Reported measurements

As measured, P (280 to 303 K) is found to have a heat capacity of 24.5 J/(mol K). YVO4 (300 K) was studied experimentally, and its heat capacity equals 104 J/(mol K). As measured, Pb (approximate, 293 K) is found to have a heat capacity of 26.5 J/(mol K). CuI (F-43m, zincblende) was studied experimentally, and its heat capacity equals 54 J/(mol K).